{"formula": "Ag (273 K)", "source": "measured", "thermal conductivity [W/(m K)]": 419}
{"formula": "TiNi (near-equiatomic shape-memory alloy)", "source": "measured", "thermal conductivity [W/(m K)]": 21}
{"formula": "Bi2Se3 (2.1e+19 carriers per cm³, total, n-type, in the basal plane, 300 K)", "source": "measured", "thermal conductivity [W/(m K)]": 3.1}
{"formula": "LiInS2 (along c)", "source": "measured", "thermal conductivity [W/(m K)]": 7.6}
{"formula": "Ir0.5Rh0.5Sb3 (skutterudite)", "source": "measured", "thermal conductivity [W/(m K)]": 9}
{"formula": "AgSbSe2 (practically independent of temperature)", "source": "measured", "thermal conductivity [W/(m K)]": 0.46}
{"formula": "Ni (Fm-3m, fcc)", "source": "measured", "thermal conductivity [W/(m K)]": 83}
{"formula": "TiB2 (ceramic, 298 K)", "source": "measured", "thermal conductivity [W/(m K)]": 96}